composition, source, band gap [eV]
"GaP (extrapolated to 0 K, 0 K)", experimental, 2.35
CsBiS2 (γ), experimental, 1.1
"Si (diamond, indirect, 300 K)", experimental, 1.1
CdSiAs2, experimental, 1.52
"InAs (film, excitonic gap (free exciton-polariton peak), exciton binding energy not added, photoluminescence, 1.4 K)", experimental, 0.42
"C (diamond, 300 K)", experimental, 5.5
"AlSb (indirect, X minimum, 298 K)", experimental, 1.61
Ba5(H2O)32Zn5SnSe4(SnSe4)4 (monoclinic), experimental, 3.15
GaAs (0 K), experimental, 1.51
MgO (298 K), experimental, 7.65
"Ga2S3 (F-43m, α, zincblende type)", experimental, 2.85
"GaAs (direct, E0 interband transition, unimplanted, electron beam electroreflectance, 298 K)", experimental, 1.44
ZrS2 (indirect), experimental, 1.68
"Lu2O3 (film, reactively sputtered)", experimental, 5.4
"GdAlO3 (film, orthorhombic, IPE and XPS)", experimental, 6.7
"ZnO (direct, lowest critical point energy E0A, photoreflectance)", experimental, 3.38
"Si (Fd-3m, diamond cubic, indirect, 300 K)", experimental, 1.11
Pb2Ti1.5W0.5O6.5 (n-type electrode), experimental, 2.4
"CdTe (F-43m, zinc blende)", experimental, 1.61
CuInSe2 (chalcopyrite), experimental, 0.95
HfO2, experimental, 5.4
CuNb2O6, experimental, 1.9
CdS, experimental, 2.58
"WO3 (real distorted structure, not cubic)", experimental, 2.4
"CdS (bulk, UV-Vis absorption)", experimental, 2.49
NaCl, experimental, 8.5
"RhAsSb (ceramic, approximate thermal gap, sintered sample, resistivity vs temperature, 300 to 500 K)", experimental, 0.4
"PbSe (Fm-3m, NaCl type)", experimental, 0.29
"AlSb (cubic, indirect, 300 K)", experimental, 1.62
"AlP (F-43m, zincblende, indirect, X valley, 0 K)", experimental, 2.52
"GaAs (direct E0 gap, Varshni fit extrapolated to 0 K, 0 K)", experimental, 1.52
MgO (probably from optical gap), experimental, 8.0